Experimental results

- GdB6 (ceramic, lattice part, Wiedemann-Franz electronic part subtracted, hot-pressed sample, 298 K): thermal conductivity (measured) 5.86 W/(m K)
- C (polycrystal, pyrolytic graphite, perpendicular to deposition surface, along c, 303 K): thermal conductivity (measured) 0.9 W/(m K)
- TiC (ceramic, typical value, 298 K): thermal conductivity (measured) 34.6 W/(m K)
- Mg (293 K): thermal conductivity (measured) 154.9 W/(m K)
- Si3N4 (ceramic): thermal conductivity (measured) 22 W/(m K)
- U (100 K): thermal conductivity (measured) 21.5 W/(m K)
- BeO (ceramic, 3-7% porosity, 1273 K): thermal conductivity (measured) 19.2 W/(m K)
- Al2O3 (film, thin film coating): thermal conductivity (measured) 0.72 W/(m K)
- MgO (ceramic, sintered, 3-7% porosity, 373 K): thermal conductivity (measured) 34.3 W/(m K)
- AlN (ceramic): thermal conductivity (measured) 230 W/(m K)
- C (graphite, 1273 K): thermal conductivity (measured) 64 W/(m K)
- Au (293 K): thermal conductivity (measured) 292.4 W/(m K)
- KY(WO4)2 (along b, 101 K): thermal conductivity (measured) 7.4 W/(m K)
- Al6Si2O13 (mullite, 373 K): thermal conductivity (measured) 5.86 W/(m K)
- SiO2 (amorphous, film, PECVD, 32-190 nm thick, 2100 kg/m3, 300 K): thermal conductivity (measured) 1.13 W/(m K)
- Ag0.4Pd0.6 (293 K): thermal conductivity (measured) 29.3 W/(m K)
- Cu2Ge0.5Sn0.5Se3 (as synthesised, not annealed): thermal conductivity (measured) 3.56 W/(m K)
- SrCl2 (ceramic, hot-pressed, impure, corrected for 3 vol% TiO2 opacifier, 300 K): thermal conductivity (measured) 2.11 W/(m K)
- Si3N4 (ceramic, hot-pressed, 298 K): thermal conductivity (measured) 29 W/(m K)
- MgSiO3 (polycrystal, perovskite, 298 K): thermal conductivity (measured) 5.1 W/(m K)
- NaF (Fm-3m, 1000 K): thermal conductivity (measured) 5 W/(m K)
- C (Fd-3m, diamond, natural, 298 K): thermal conductivity (measured) 2000 W/(m K)
- SiO2 (quartz, along c, 800 K): thermal conductivity (measured) 4.2 W/(m K)
- W: thermal conductivity (measured) 187 W/(m K)
- Ti1.008S2 (polycrystal, lattice part, textured polycrystal, in the basal plane, 660 K): thermal conductivity (measured) 1.8 W/(m K)
- ZrSiO4 (I41/amd, zircon, 298 K): thermal conductivity (measured) 5.1 W/(m K)
- C (polycrystal, graphite, corrected to zero porosity, 373 K): thermal conductivity (measured) 178.3 W/(m K)
- Gd3Ga5O12 (Ia-3d, garnet): thermal conductivity (measured) 7.4 W/(m K)
- FeSi2 (Cmce, polycrystal, β, Al-doped, bulk, 298 K): thermal conductivity (measured) 6 W/(m K)
- CaB6 (Pm-3m, CaB6 type): thermal conductivity (measured) 39.29 W/(m K)
- MgCO3 (R-3c, magnesite): thermal conductivity (measured) 5.83 W/(m K)
- MgO (ceramic, 366 K): thermal conductivity (measured) 31.2 W/(m K)